Mn3N2 (η, tetragonal defect rock salt variant, antiferromagnetic along [001], ferromagnetic within (001)) by measurement -> magnetic order antiferromagnetic
LaVO3 (Pnma, GdFeO3-type perovskite, C-type spin order of V) by measurement -> magnetic order antiferromagnetic
ZnFe2O4 (normal ferrite) by measurement -> magnetic order antiferromagnetic
UPt3 (P63/mmc, MgCd3 type) by measurement -> magnetic order antiferromagnetic
NiF2 (weakly canted) by measurement -> magnetic order antiferromagnetic
Fe3Sn2 by measurement -> magnetic order ferromagnetic
Bi0.9Ba0.1Fe0.9Ti0.1O3 (rhombohedral, sol-gel, 186 nm grains) by measurement -> magnetic order antiferromagnetic
UNiGe2 (Cmcm, CeNiGe2 type, orthorhombic) by measurement -> magnetic order antiferromagnetic
Cu0.2Co0.8Fe1.8Al0.2O4 (Fd-3m, polycrystal, spinel) by measurement -> magnetic order ferrimagnetic
Fe (α, 298 K) by measurement -> magnetic order ferromagnetic
PrNiO3 (Pnma, perovskite) by measurement -> magnetic order antiferromagnetic
Bi0.66Pb0.34Fe0.33Cr0.33Ti0.34O3 (rhombohedral perovskite) by measurement -> magnetic order ferrimagnetic